Reported measurements

According to lab measurements, In (low reliability, 293 K) has a Young's modulus of 10 GPa.
In the laboratory, Sn19.3Cu4.7P22I8 (clathrate, 298 K) shows a Young's modulus of 84 GPa.
In the laboratory, Al2O3 (commercial FP alumina fibre, 20 um diameter) shows a Young's modulus of 380 GPa.
According to lab measurements, Ti (P63/mmc, α (hcp), 293 K) has a Young's modulus of 115 GPa.